Measured properties

## GdAlO3 (perovskite)
Experimental results
density: 7.44 g/cm³

## InSb (zinc blende)
Experimental results
density: 5.71 g/cm³

## Ag3SbS3 (trigonal)
Experimental results
density: 5.76 g/cm³

## Pt0.909Rh0.091 (composition converted from weight percent)
Experimental results
density: 20.65 g/cm³

## CuFe2S3 (Pnma, cubanite)
Experimental results
density: 4.1 g/cm³

## Mn9Mg4Zn2As2Si2O17(OH)14 (macgovernite, natural mineral)
Experimental results
density: 3.719 g/cm³

## V2O3
Experimental results
density: 4.98 g/cm³

## Bi2S3 (bismuthinite, orthorhombic)
Experimental results
density: 6.78 g/cm³

## (UO2)3(PO4)O(OH)(H2O)3 (P42/mbc, calculated from X-ray cell)
Experimental results
density: 5.092 g/cm³

## Ca2SiO4 (α)
Experimental results
density: 3.04 g/cm³

## Cu2ZnSnS4 (tetragonal)
Experimental results
density: 4.6 g/cm³

## Fe3O4 (given as specific gravity)
Experimental results
density: 5.21 g/cm³

## Na3Fe(SO4)3(H2O)3 (P-3, ferrinatrite)
Experimental results
density: 2.56 g/cm³

## Li2MnO3 (C2/m, powder, monoclinic C/2m)
Experimental results
density: 3.868 g/cm³

## (NH4)6TeMo6O24(H2O)7
Experimental results
density: 2.78 g/cm³

## Ti (commercial purity, 298 K)
Experimental results
density: 4.507 g/cm³